Values from experiment

TbNiGe (Pnma, TiNiSi type) was studied experimentally, and its Néel temperature equals 18.5 K.